Values from experiment

When Au (polycrystal, approximate, wires quenched from 700 C) is measured, the vacancy migration energy is 0.75 eV.
When KCl (from doped material, for Cl) is measured, the vacancy migration energy is 0.9 eV.